Laboratory data

formula, source, bond length [Å]
"KH2PO4 (I-42d, tetragonal, shorter of two K-O distances, for K-O, 132 K)", experimental, 2.808
"WSi2 (MoSi2 type, for W-Si)", experimental, 2.63
"TiO2 (P42/mnm, rutile, mean over the octahedron, for Ti-O)", experimental, 1.96
"Tl2Ba2CaCu2O8 (2212, in-plane, to O1 site, for Cu-O, 296 K)", experimental, 1.9276
"MgTh(NO3)6(H2O)8 (P21/c, shortest of three distinct Mg-O distances, for Mg-O)", experimental, 2.09
"Fe (γ, for Fe-Fe)", experimental, 2.58
"Sb2S3 (stibnite, shortest bond, first Sb site, for Sb-S)", experimental, 2.52
"CaCO3 (Pnma, aragonite, shorter of two distinct C-O distances, for C-O)", experimental, 1.2772
"LaB4 (P4/mbm, UB4 type, B(2)-B(2)', boron pair in 7-ring, for B-B)", experimental, 1.831
"AlTh (C2221, for Th-Th)", experimental, 3.85
"FeSe (P63/mmc, NiAs type, for Fe-Se)", experimental, 2.57
"CsAl(NH2)4 (P4/n, for Al-N)", experimental, 1.84
"YBa2Cu3O6.66 (Pmmm, powder, orthorhombic, Cu1-O1 chain bond, for Cu-O, 296 K)", experimental, 1.942
ZnSe (for Zn-Se), experimental, 2.46
"HgS (cinnabar, for Hg-S)", experimental, 2.36
"Al2O3 (R-3c, corundum, average, for Al-O)", experimental, 1.91
CaCN2 (for C-N), experimental, 1.22
MnCl2 (for Mn-Cl), experimental, 2.58
"Mg2.11Al0.31Fe0.53Ti0.05Sb0.01BO5 (Pbam, ludwigite, for B-O)", experimental, 1.38
"Cd2P2O7 (P-1, mean over seven-coordinated metal site, for Cd-O, 298 K)", experimental, 2.46
"Ni (fcc, for Ni-Ni, 293 K)", experimental, 2.491
"Tl5Te3 (I4/mcm, Cr5B3 type, for Tl-Te)", experimental, 3.16
"AgCl (Fm-3m, rock salt, for Ag-Cl, 293 K)", experimental, 2.78
"Ho3Fe5O12 (Ia-3d, garnet, tetrahedral Fe site, for Fe-O, 673 K)", experimental, 1.86
"SbBr3 (α, for Sb-Br)", experimental, 2.5
"CaSe (Fm-3m, NaCl type, for Ca-Se)", experimental, 2.956
"Pt2ZnCd (P4/mmm, powder, for Pt-Zn)", experimental, 2.64
"Mn (cubic (complex), for Mn-Mn, 293 K)", experimental, 2.24
"K2UF6 (P-62m, β1, unshared F, for U-F)", experimental, 2.22
"La0.9Pb0.1Fe0.5Ti0.5O3 (powder, orthorhombic perovskite, mean over mixed Fe/Ti site, for Fe-O)", experimental, 2.007
"Co2(OH)3Cl (rhombohedral, for Co-Cl)", experimental, 2.53
"B4H10 (P21/c, monoclinic, between the two B atoms shared by both triangles, for B-B, 123 K)", experimental, 1.75